Values from experiment

By experiment, one obtains for NbB (approximate) a resistivity of 65 μΩ cm. By experiment, one obtains for MgZn (polycrystal, electrical conductivity, deformed sample, 193 K) a resistivity of 25.641 μΩ cm. By experiment, one obtains for Fe79B16Si5 (amorphous) a resistivity of 125 μΩ cm. Measurements on Gd0.73Mg0.27 (amorphous, 298 K) yield a resistivity of 191 μΩ cm. By experiment, one obtains for Al (foil) a resistivity of 2.9 μΩ cm. By experiment, one obtains for Co (hcp, 298 K) a resistivity of 6.25 μΩ cm. Measurements on Fe29Ni49P14B6Si2 (amorphous) yield a resistivity of 173 μΩ cm.